Experimental results

Experiments find that SiC (growth on (000-1) face, for Ga, 2073 K) has a solid solubility of 2.8e+18 per cm³.
Experiments find that SiC (P63mc, 6H, at above 2500 C, for Ho) has a solid solubility of 6e+16 per cm³.